CeRu4P12 ($E_g$ = 0.08 eV) is a narrow-gap material. The bandgap of LaRu4As12 is 0 eV, as it is metallic.